Values from experiment

- (Nb0.2Mo0.8)0.99Fe0.01 (Im-3m, bcc): Curie-Weiss temperature (lab-measured) -1 K
- CeNi5 (polycrystal, approximate Curie-Weiss fit above 130 K; intermediate-valence Ce): Curie-Weiss temperature (lab-measured) -120 K
- MnSe (α): Curie-Weiss temperature (lab-measured) -297 K
- BiMnO3: Curie-Weiss temperature (lab-measured) 126 K
- KCrF3 (tetragonally distorted perovskite): Curie-Weiss temperature (lab-measured) 5 K
- URu2Si2 (I4/mmm, ThCr2Si2 type, along c): Curie-Weiss temperature (lab-measured) -65 K
- Y(Co0.85Al0.15)2 (Laves phase): Curie-Weiss temperature (lab-measured) 40 K
- ErCo2Si2 (I4/mmm): Curie-Weiss temperature (lab-measured) -9 K